{"formula": "Mg2SiO4 (forsterite, 1700 K)", "source": "lab-measured", "elastic constant C22 [GPa]": 155.6}